Values from experiment

Experiment gives SiO2 (amorphous, photoexcited electrons, drift) an electron mobility of 20 cm²/(V s).